Laboratory data

formula & method & static permittivity \\
\hline
GaAs (unclamped, low frequency) & experiment & 12 \\
BN (pyrolytic, in the basal plane) & experiment & 5.1 \\